Measured properties

composition, source, linear thermal expansion coefficient [10⁻⁶/K]
Nb (mean value), measured, 7.8
Ag (>99% pure), measured, 19
VC (approximate), measured, 6.9
W2C (298 to 1273 K), measured, 3.8
SiC (along a), measured, 4.34
"B4C (ceramic, 293 to 1273 K)", measured, 5
"Al6Si2O13 (mullite, nominal average)", measured, 5
"Mg (P63/mmc, hcp, 273 to 373 K)", measured, 26
Al2O3, measured, 7.9
Al (293 to 773 K), measured, 27.7
"BeAl2O4 (chrysoberyl, alexandrite host, along a)", measured, 5.9
Nb, measured, 8.4
"Mo0.817W0.183 (provisional values, well-annealed alloy, 600 K)", measured, 5.2
ThO2 (273 to 1273 K), measured, 8.96
"MoS2 (polycrystal, hexagonal, pellet, 95% dense, 300 to 810 K)", measured, 5.84
"C (Fd-3m, diamond, 293 to 1073 K)", measured, 3.14